Values from experiment

formula	static permittivity (lab-measured)
Bi12GeO20 (constant strain)	38